Experimental results

composition, source, bond length [Å]
"V2O3 (monoclinic, low-temperature insulating phase, for V-V)", measured, 2.745
"Tl (shorter of two sets, 6 neighbours, for Tl-Tl)", measured, 3.41